Laboratory data

BeF2 (quartz type, 473 K) | lab-measured | unit cell a = 4.75 Å, c = 5.22 Å
HgIn2S4 (Fd-3m, spinel) | lab-measured | unit cell a = 10.81 Å
MnTi2O4 (Fd-3m, spinel, approximate value, from solid solution study) | lab-measured | unit cell a = 8.63 Å
Ta3B4 (Ta3B4 type) | lab-measured | unit cell a = 3.29 Å, b = 14 Å, c = 3.13 Å
BaCrO4 (barite type) | lab-measured | unit cell a = 9.1 Å, b = 5.53 Å, c = 7.34 Å
Mn3O4 (tetragonally distorted spinel, pseudocubic spinel cell, c/a 1.1619, quenched from 1000 C) | lab-measured | unit cell a = 8.14 Å
TaFeTe4 (β, after heating to 450 °C, coexisting with α phase) | lab-measured | unit cell c = 13.15 Å
Mg1.8Fe0.4V0.8O4 (Fd-3m, spinel, quenched from 850 C) | lab-measured | unit cell a = 8.39 Å
Y0.3Pr0.7Ba2Cu3O7.13 | lab-measured | unit cell a = 3.83 Å, b = 3.88 Å, c = 11.63 Å
UO2.10 (Fm-3m, fluorite) | lab-measured | unit cell a = 5.44 Å
InP (300 K) | lab-measured | unit cell a = 5.87 Å
K4Ni(NO2)6 (cubic) | lab-measured | unit cell a = 10.49 Å
HoCo2B2C (298 K) | lab-measured | unit cell a = 3.5 Å, c = 10.54 Å
FePt (P4/mmm, L10, face-centred tetragonal cell) | lab-measured | unit cell a = 3.85 Å, c = 3.71 Å
PbSO4 (anglesite) | lab-measured | unit cell a = 8.48 Å, b = 5.4 Å, c = 6.96 Å
Yb6WO12 (R-3) | lab-measured | unit cell a = 9.64 Å, c = 9.19 Å
KMgCl(SO4)(H2O)3 (kainite) | lab-measured | unit cell a = 19.76 Å, b = 16.26 Å, c = 9.57 Å
Sr10(PO4)6F2 (apatite, synthetic) | lab-measured | unit cell a = 9.72 Å, c = 7.27 Å
ReAl6 (MnAl6 type) | lab-measured | unit cell a = 7.61 Å, b = 6.61 Å, c = 9.02 Å
SrTiO3 (Pm-3m, cubic perovskite) | lab-measured | unit cell a = 3.91 Å
MnP4 (triclinic 2-layer (2L), 298 K) | lab-measured | unit cell c = 5.84 Å
GaN (F-43m, zincblende) | lab-measured | unit cell a = 4.49 Å
TeBr4 (monoclinic) | lab-measured | unit cell a = 17.75 Å, b = 10.89 Å, c = 15.88 Å
PuNi4 (monoclinic) | lab-measured | unit cell a = 4.87 Å, b = 8.46 Å, c = 10.27 Å